Measured properties

According to lab measurements, Na (cI2) has a unit cell of a = 4.291 Å.
In the laboratory, Ce3B2N4 (powder) shows a unit cell of a = 3.565 Å, b = 6.316 Å, c = 10.713 Å.